{"formula": "Cu (250 K)", "source": "experimental", "thermal conductivity [W/(cm K)]": 4}
{"formula": "SiC (substrate)", "source": "experimental", "thermal conductivity [W/(cm K)]": 4.9}
{"formula": "PbTiO3 (specimen density not reported, 373.2 K)", "source": "experimental", "thermal conductivity [W/(cm K)]": 0.029}
{"formula": "ZnS (F-43m, sphalerite, high-purity crystal, 300 K)", "source": "experimental", "thermal conductivity [W/(cm K)]": 0.27}
{"formula": "Au (Fm-3m, fcc, 298 K)", "source": "experimental", "thermal conductivity [W/(cm K)]": 3.2}
{"formula": "Al2O3 (ceramic, 99% pure, density 3.8 g/cm3, 673 K)", "source": "experimental", "thermal conductivity [W/(cm K)]": 0.1}
{"formula": "Bi (in the basal plane, 273.2 K)", "source": "experimental", "thermal conductivity [W/(cm K)]": 0.095}
{"formula": "GaAs (rounded guide value)", "source": "experimental", "thermal conductivity [W/(cm K)]": 0.48}